Values from experiment

InP ((100) face, at 244.5 nm, undoped, derived from ellipsometric optical constants at 5.07 eV) by measurement -> reflectance 62.1 %
Cu12As4S13 (at 546 nm, tennantite, natural mineral, in air) by measurement -> reflectance 30 %
PtS (at 640 nm, cooperite, Re' (extraordinary, oblique section); natural, 1.5 wt% Pd, 0.8 wt% Ni) by measurement -> reflectance 44.7 %
C (Fd-3m, at 546 nm, diamond) by measurement -> reflectance 17.3 %
Al (film, at 400 nm) by measurement -> reflectance 93 %
Ag (Fm-3m, at 550 nm, fcc) by measurement -> reflectance 94 %
C (P63/mmc, at 550 nm, graphite, in the basal plane) by measurement -> reflectance 17.4 %
Au (film, at 550 nm) by measurement -> reflectance 82 %
FeO(OH) (at 546 nm, lepidocrocite (γ), R2, higher-reflectance polarisation direction) by measurement -> reflectance 18.4 %
NiAs (P63/mmc, niccolite, green light, along c) by measurement -> reflectance 42.8 %
Cu2FeSn3S8 (I41/a, at 580 nm, rhodostannite, R2, polished section of natural mineral) by measurement -> reflectance 30.8 %
InAs (at 413.3 nm, derived from measured dielectric function) by measurement -> reflectance 41.2 %
Au (at 2000 nm) by measurement -> reflectance 96.5 %
Cr (film, at 400 nm) by measurement -> reflectance 68.7 %
Ag (film, at 320 nm, approximate) by measurement -> reflectance 4 %
Be (at 10600 nm) by measurement -> reflectance 98 %
Bi (R-3m, red light, mean over orientations, natural mineral) by measurement -> reflectance 65 %
Co (at 12398 nm, in the basal plane) by measurement -> reflectance 97.9 %
Cu2O (at 589 nm, cuprite) by measurement -> reflectance 24.6 %
Zn (at 10000 nm) by measurement -> reflectance 98 %
Pb9As13S28 (P21, at 400 nm, liveingite, R1, minimum for polarised light) by measurement -> reflectance 40 %
Fe (at 450 nm) by measurement -> reflectance 58.7 %
Ag (at 500 nm, polished native silver, in air) by measurement -> reflectance 87.2 %
Pt (at 546 nm, native platinum, cubic, natural mineral, may contain Fe) by measurement -> reflectance 69.7 %
BaTiO3 (at 10000 nm, polished surface) by measurement -> reflectance 6 %
Cu10Bi12S23 (C2/m, at 580 nm, cuprobismutite, R1, lower of bireflectance pair, natural mineral) by measurement -> reflectance 37.3 %
MnO(OH) (at 700 nm, manganite, maximum) by measurement -> reflectance 20 %
FeS2 (Pnnm, at 546 nm, marcasite, R2, maximum polarised reflectance, in air) by measurement -> reflectance 56.2 %
SnS (Pnma, at 400 nm, herzenbergite, R1, lower of two polarisations) by measurement -> reflectance 45.9 %
Pt (natural mineral, in air) by measurement -> reflectance 70 %
Au (film, at 600 nm, freshly evaporated mirror coating, normal incidence) by measurement -> reflectance 91.9 %
Ag2Te (P21/c, at 580 nm, hessite, R2 polarisation) by measurement -> reflectance 42 %